Measured properties

When KBaTiNbO6 (perovskite, cubic or pseudocubic cell) is measured, the unit cell is a = 4.016 Å.
When Na2CO3 (P63/mmc, α, 838 K) is measured, the unit cell is a = 5.215 Å, c = 6.584 Å.
Researchers measured CrMg1.5Al12 (face-centred cubic) and found that its unit cell is a = 14.65 Å.
When SmGa2S4 (orthorhombic, subcell) is measured, the unit cell is a = 10.28 Å, b = 10.42 Å, c = 6.16 Å.
When K3Bi (P63/mmc, Na3As type, low-temperature phase, below 673 K) is measured, the unit cell is c = 10.955 Å.
When Ge8Sb2Te6Se5 (rhombohedral, hexagonal setting) is measured, the unit cell is a = 4.157 Å, c = 10.37 Å.
When Cu5.47Fe2.9Sn13.1S32 (cubic) is measured, the unit cell is a = 10.336 Å.
When NaK3Sn3Se8 (tetragonal) is measured, the unit cell is a = 8.121 Å, c = 13.672 Å.